Measured properties

Experiment gives Zn (hexagonal, along c, 273 K) a resistivity of 5.7 μΩ cm.
Experiment gives Mg (273 K) a resistivity of 4.2 μΩ cm.
Experiment gives Au0.9932Ge0.0068 (dilute alloy, 0.25 mass% Ge) a resistivity of 5.8 μΩ cm.
Experiments find that Au (1192 K) has a resistivity of 11 μΩ cm.
Experiment gives V (200 K) a resistivity of 13 μΩ cm.
Experiments find that Au (film, 360 nm thick film on MgO, 95 K) has a resistivity of 1 μΩ cm.
Experiment gives Nb4AlC3 (ceramic, spark plasma sintered, under 6 wt% Nb2AlC and Al3Nb impurities, 1100 K) a resistivity of 132 μΩ cm.
Experiments find that Rb (polycrystal, 78.2 K) has a resistivity of 2.2 μΩ cm.
Experiments find that NbC0.49 (hexagonal, 293 K) has a resistivity of 148 μΩ cm.
Experiments find that Cu0.91Ge0.09 (annealed at 890 C for 24 h, 77 K) has a resistivity of 24 μΩ cm.
Experiments find that Au (conductivity) has a resistivity of 2.3 μΩ cm.
Experiments find that Au (approximate, rounded value) has a resistivity of 2 μΩ cm.
Experiment gives Cr (polycrystal, 100 K) a resistivity of 1.6 μΩ cm.
Experiment gives TiB2 (ceramic, hot pressed, about 98% dense) a resistivity of 15 μΩ cm.
Experiments find that W (1100 K) has a resistivity of 28 μΩ cm.
Experiment gives TiN (δ) a resistivity of 25 μΩ cm.
Experiments find that Al (293 K) has a resistivity of 2.9 μΩ cm.
Experiment gives Cu0.58Ni0.42 (291 K) a resistivity of 49 μΩ cm.
Experiments find that Pt (printed as conductivity, 273 K) has a resistivity of 10 μΩ cm.
Experiment gives Sn (technically pure, 293 K) a resistivity of 11 μΩ cm.
Experiments find that W (bcc, 3500 K) has a resistivity of 108 μΩ cm.
Experiments find that Cu (conductivity, overhead line conductor) has a resistivity of 1.8 μΩ cm.
Experiments find that Au0.744Cu0.256 (formula converted from nominal weight percent) has a resistivity of 11 μΩ cm.
Experiment gives Ni (film, electroplated, approximate) a resistivity of 8 μΩ cm.